The band gap in K2Au4CdS4 amounts to 2.79 eV.

With a band gap of 2.75 eV, Cu3TaS4 is a semiconductor.

It takes 1.7 eV to lift an electron across the band gap of Eu3S4.

The valence and conduction bands of Cu2ZnSiS4 are separated by about 3.04 eV.

ZnHg3S2Cl4 has a 2.65 eV band gap.

How wide is the band gap in K2Na2Sn3S8? It's 2.38 eV.